Measurements on Pb5Na2 (Pm-3m, L1_2 (AuCu3 type), composition approximate) yield a unit cell of a = 4.87 Å.
By experiment, one obtains for HoCo3H1.07 (R-3m, powder, PuNi3 type) a unit cell of a = 4.988 Å, c = 25.79 Å.
By experiment, one obtains for Se (298 K) a unit cell of a = 4.368 Å, c = 4.958 Å.
Measurements on Hf yield a unit cell of a = 3.2 Å.
By experiment, one obtains for N3P3Br6 a unit cell of a = 14.463 Å, b = 13.41 Å, c = 6.601 Å.
Measurements on PrB6 (Pm-3m, D2_1 (CaB6 type)) yield a unit cell of a = 4.12 Å.
By experiment, one obtains for BaB2O4 (β) a unit cell of c = 12.736 Å.
Measurements on CdI2 (P3m1, 18-layer polytype, (22)4 11) yield a unit cell of a = 4.24 Å.
By experiment, one obtains for Cs0.5(H3O)0.5Ti2B(PO4)4 (tetragonal) a unit cell of a = 6.315 Å, c = 16.479 Å.
Measurements on GeAs2 yield a unit cell of b = 10.12 Å, c = 14.74 Å.
By experiment, one obtains for CdSiO3 a unit cell of a = 15.095 Å, c = 6.953 Å.
Measurements on RbBr (Fm-3m, B1) yield a unit cell of a = 6.89 Å.
By experiment, one obtains for GeO2 (hexagonal) a unit cell of a = 4.986 Å, c = 5.647 Å.
By experiment, one obtains for Cs2CdCoF6 (R-3m, 12L elpasolite, Cs2NaCrF6 type) a unit cell of a = 6.288 Å.
By experiment, one obtains for Ca3Al6Si18O48(H2O)18 (epistilbite) a unit cell of a = 9.08 Å, b = 17.74 Å, c = 10.25 Å.
Measurements on Ti0.885Mo0.115 (P6/mmm, ω, after quenching and high-pressure soaking; composition approximate) yield a unit cell of a = 4.591 Å, c = 2.815 Å.